The band gap is 1.63 eV for LiBiO3 and 2.85 eV for Bi2O3 (α).